{"formula": "CdSnP2 (I-42d, chalcopyrite, from lattice constants)", "source": "experimental", "density [g/cm³]": 4.86}
{"formula": "GdB4 (tetragonal, theoretical density)", "source": "experimental", "density [g/cm³]": 6.47}
{"formula": "CaCl2", "source": "experimental", "density [g/cm³]": 2.2}
{"formula": "Si3N4 (P31c, α, X-ray density)", "source": "experimental", "density [g/cm³]": 3.15}
{"formula": "NiCO3", "source": "experimental", "density [g/cm³]": 4.4}
{"formula": "Ni (220 K)", "source": "experimental", "density [g/cm³]": 8.931}
{"formula": "K2Mg(SO4)2(H2O)4 (C2/m, leonite)", "source": "experimental", "density [g/cm³]": 2.201}
{"formula": "Cu2CdSnSe4 (I-42m, stannite, 298 K)", "source": "experimental", "density [g/cm³]": 5.77}
{"formula": "Fe3O4 (magnetite)", "source": "experimental", "density [g/cm³]": 5.2}
{"formula": "CuSO4(H2O)5 (specific gravity 60/60 F, 289 K)", "source": "experimental", "density [g/cm³]": 2.286}
{"formula": "BaS", "source": "experimental", "density [g/cm³]": 4.25}
{"formula": "Mo (technically pure, 298 K)", "source": "experimental", "density [g/cm³]": 10.291}
{"formula": "NaPO3", "source": "experimental", "density [g/cm³]": 2.476}
{"formula": "SrC2 (tetragonal)", "source": "experimental", "density [g/cm³]": 3.19}
{"formula": "HfS2 (P-3m1)", "source": "experimental", "density [g/cm³]": 6.03}
{"formula": "AgSbS2 (C2/c, miargyrite, calculated from X-ray cell)", "source": "experimental", "density [g/cm³]": 5.29}
{"formula": "SiC (ceramic, sintered, 293 K)", "source": "experimental", "density [g/cm³]": 3.16}
{"formula": "AgI (iodyrite)", "source": "experimental", "density [g/cm³]": 5.69}
{"formula": "CoCl2(H2O)6 (given as relative density, 298 K)", "source": "experimental", "density [g/cm³]": 1.924}
{"formula": "ZnTe (F-43m, sphalerite)", "source": "experimental", "density [g/cm³]": 5.68}
{"formula": "HgS (α)", "source": "experimental", "density [g/cm³]": 8.19}
{"formula": "Pb10Zn(CrO4)6(SiO4)2F2 (hemihedrite)", "source": "experimental", "density [g/cm³]": 6.42}
{"formula": "CaMg(OH)(AsO4) (P212121, adelite, measured specific gravity)", "source": "experimental", "density [g/cm³]": 3.73}
{"formula": "Al2SiO4F2 (topaz, natural mineral, specific gravity)", "source": "experimental", "density [g/cm³]": 3.5}
{"formula": "Gd2Fe17 (R-3m, Th2Zn17 type, X-ray density)", "source": "experimental", "density [g/cm³]": 8.023}
{"formula": "Al5(PO4)(SO4)(OH)10(H2O)8 (hotsonite, triclinic, calculated from X-ray cell)", "source": "experimental", "density [g/cm³]": 2.03}
{"formula": "CsCdLaTe3 (orthorhombic, calculated from X-ray cell)", "source": "experimental", "density [g/cm³]": 5.404}
{"formula": "Cu2HgSnTe4 (I-42m, stannite, 300 K)", "source": "experimental", "density [g/cm³]": 6.76}
{"formula": "Te", "source": "experimental", "density [g/cm³]": 6.21}
{"formula": "SiP (powder)", "source": "experimental", "density [g/cm³]": 2.4}
{"formula": "CaSO4 (anhydrite, specific gravity)", "source": "experimental", "density [g/cm³]": 2.98}
{"formula": "Mg(MnO4)2(H2O)6 (298 K)", "source": "experimental", "density [g/cm³]": 2.18}